Measured properties

ZnO (P63mc, wurtzite, B exciton, melt-grown) | lab-measured | exciton binding energy 0.0575 eV
ZnS (F-43m, zincblende, A exciton, low temperature) | lab-measured | exciton binding energy 0.0401 eV
NaI (tightly bound (Frenkel) exciton) | lab-measured | exciton binding energy 0.3 eV
Ge (direct exciton, zero magnetic field) | lab-measured | exciton binding energy 0.0017 eV
ZnAl2Se4 (I-4, A exciton, E||c, 10 K) | lab-measured | exciton binding energy 0.101 eV
NaBr (n=1, hydrogenic series fit, 85 K) | lab-measured | exciton binding energy 0.449 eV
NaF (tightly bound (Frenkel) exciton) | lab-measured | exciton binding energy 0.8 eV
NaBr | lab-measured | exciton binding energy 0.4 eV
NaBr (Frenkel exciton, gap minus lowest exciton energy) | lab-measured | exciton binding energy 0.4 eV
MoSe2 (monolayer) | lab-measured | exciton binding energy 0.6 eV
KF (tightly bound (Frenkel) exciton) | lab-measured | exciton binding energy 0.9 eV
Cu2O (blue exciton series, Rydberg from n=1 and 2 lines) | lab-measured | exciton binding energy 0.0515 eV
WSe2 (monolayer) | lab-measured | exciton binding energy 0.37 eV
Ar (fcc, Wannier series Rydberg from n>1 states; n=1 exciton deviates) | lab-measured | exciton binding energy 2.36 eV
CuGaS2 (A exciton) | lab-measured | exciton binding energy 0.0392 eV